Reported measurements

According to lab measurements, SiO2 (α quartz) has an elastic constant C13 of 12 GPa.
In the laboratory, Pb5(GeO4)(VO4)2 (hexagonal, 293 K) shows an elastic constant C13 of 33 GPa.
According to lab measurements, Si3N4 (ceramic, β, single-crystal constants from X-ray elastic constants via Kröner model, gas-pressure sintered) has an elastic constant C13 of 138 GPa.
In the laboratory, Zn (adiabatic, 298 K) shows an elastic constant C13 of 50.1 GPa.
In the laboratory, Fe2SiO4 (fayalite, 500 K) shows an elastic constant C13 of 96.1 GPa.
According to lab measurements, Al2O3 (rhombohedral) has an elastic constant C13 of 117 GPa.
In the laboratory, LiCsSO4 (Pcmn axis setting, 298 K) shows an elastic constant C13 of 13.6 GPa.
According to lab measurements, CdSe (hexagonal, point group 6mm) has an elastic constant C13 of 39.3 GPa.
According to lab measurements, ZnS (hexagonal, 298 K) has an elastic constant C13 of 42 GPa.
In the laboratory, HgS (α (cinnabar), constant electric field) shows an elastic constant C13 of 8.66 GPa.
According to lab measurements, Sc (hexagonal, 298 K) has an elastic constant C13 of 29.4 GPa.
In the laboratory, Mg1.84Fe0.15SiO4 (olivine) shows an elastic constant C13 of 76 GPa.
According to lab measurements, ZnO (hexagonal, 298 K) has an elastic constant C13 of 105.1 GPa.
According to lab measurements, SiO2 (α-quartz) has an elastic constant C13 of 11.93 GPa.
In the laboratory, SiO2 (α-quartz, constant electric field, 298 K) shows an elastic constant C13 of 11.9 GPa.
In the laboratory, Co (P63/mmc, hcp) shows an elastic constant C13 of 102.1 GPa.